Measured properties

As measured, Cu (for Si, 973 to 1323 K) is found to have a diffusion prefactor D0 of 0.07 cm²/s.